RbCr(SO4)2(H2O)12 (cubic) by measurement -> melting point 107 °C
TeO2 by measurement -> melting point 732 °C
InP (zincblende) by measurement -> melting point 1070 °C
HF (solid) by measurement -> melting point -83.55 °C